In the laboratory, As8S9 (P2/c, at 600 nm, alacranite, R2, higher of two polarisations) shows a reflectance of 14.8 %.

In the laboratory, MnO(OH) (P21/c, at 400 nm, manganite, mean over grains, unpolarised, polished section in air) shows a reflectance of 19.8 %.

In the laboratory, PbS (at 93800 nm, reststrahlen peak maximum, 298 K) shows a reflectance of 94 %.

In the laboratory, FeAs2 (at 420 nm, löllingite, minimum) shows a reflectance of 50 %.

In the laboratory, TlCu7Se4 (at 640 nm, crookesite, R1, natural mineral, polished section) shows a reflectance of 32.3 %.

In the laboratory, Rh (film, at 10000 nm, freshly evaporated mirror coating, normal incidence) shows a reflectance of 97.6 %.

According to lab measurements, Al (Fm-3m, at 250 nm, fcc) has a reflectance of 85 %.

According to lab measurements, Au (film, at 1500 nm, electrolytically deposited, normal incidence) has a reflectance of 97.3 %.

According to lab measurements, PbS (at 420 nm, galena) has a reflectance of 50 %.

According to lab measurements, Cu3VS4 (P-43m, at 400 nm, sulvanite) has a reflectance of 30.8 %.

In the laboratory, V (at 579 nm) shows a reflectance of 58 %.

In the laboratory, Rh (film, at 200 nm) shows a reflectance of 52.3 %.

According to lab measurements, Cu (film, at 800 nm, freshly evaporated mirror coating) has a reflectance of 98.1 %.

According to lab measurements, Ge (at 619.9 nm) has a reflectance of 49.5 %.

In the laboratory, PbTe (at 559 nm, altaite, natural mineral, polished section) shows a reflectance of 70.5 %.

In the laboratory, Cu2Se (at 580 nm, berzelianite, cubic, natural mineral) shows a reflectance of 22.7 %.

In the laboratory, MoS2 (at 546 nm, molybdenite, approximate, in air, maximum over crystal orientations) shows a reflectance of 39 %.

According to lab measurements, CaF2 (Fm-3m, at 20000 nm, fluorite, polished surface) has a reflectance of 11 %.

According to lab measurements, In(OH)3 (Im-3, at 589 nm, dzhalindite) has a reflectance of 8.2 %.

According to lab measurements, Sn (I41/amd, at 700 nm, tetragonal, R2, lower of two polarisations) has a reflectance of 79.8 %.

According to lab measurements, PbS (Fm-3m, at 589 nm, galena) has a reflectance of 42.2 %.

According to lab measurements, Co3S4 (Fd-3m, at 625 nm, linnaeite, mean value, unpolarised, in air) has a reflectance of 49.2 %.

According to lab measurements, AgPbSbS3 (P21/c, at 700 nm, freieslebenite, R1, lower reflectance of anisotropic section) has a reflectance of 33.6 %.

According to lab measurements, Au (at 470 nm) has a reflectance of 38.5 %.

In the laboratory, LiF (at 25000 nm, reststrahlen peak maximum, 298 K) shows a reflectance of 90 %.

According to lab measurements, PbBi2Te2S2 (at 460 nm, aleksite) has a reflectance of 51.4 %.

In the laboratory, ZnS (F-43m, at 589 nm, sphalerite) shows a reflectance of 16.4 %.

According to lab measurements, CuFe2S3 (at 700 nm, cubanite, maximum) has a reflectance of 45 %.

According to lab measurements, Ag (at 800 nm, thick layer) has a reflectance of 97 %.

According to lab measurements, Ag3SbS3 (at 546 nm, pyrargyrite, in the basal plane) has a reflectance of 30.3 %.

In the laboratory, Ag (film, at 500 nm) shows a reflectance of 96.2 %.

According to lab measurements, MnO(OH) (P21/c, at 650 nm, manganite, γ, minimum over polarisation) has a reflectance of 15.9 %.